AgTh2 is a metallic conductor, and has no band gap.

B6Th is a metallic conductor, and has no band gap.